{"formula": "SnI4 (cubic)", "source": "measured", "melting point [°C]": 144.5}
{"formula": "NaNO3", "source": "measured", "melting point [°C]": 318}
{"formula": "Rb2HfCl6", "source": "measured", "melting point [°C]": 795}
{"formula": "Tl3SnCl5", "source": "measured", "melting point [°C]": 310}
{"formula": "Si0.78Ge0.22", "source": "measured", "melting point [°C]": 1215}
{"formula": "HNO3(H2O)3 (solid)", "source": "measured", "melting point [°C]": -18.5}
{"formula": "LiClO3 (α)", "source": "measured", "melting point [°C]": 127.5}
{"formula": "Mg4Al10Si2O23", "source": "measured", "melting point [°C]": 1454}